composition, source, Curie temperature [K]
"MgRh0.5Fe1.5O4 (Fd-3m, polycrystal, spinel)", lab-measured, 445
"Nd1.2Fe9.8V2.2 (I4/mmm, polycrystal, ThMn12 type, nominal composition, dominant phase)", lab-measured, 525
"Fe90Zr10 (amorphous, melt-spun ribbon)", lab-measured, 208
Cu0.45Ni0.55 (quenched), lab-measured, 134